Measured properties

composition	heat of fusion (experimental) [kJ/mol]
ZnBr2 (tetragonal)	16
Pr	6.9
NaBF4	14
Ru (P63/mmc, hcp)	39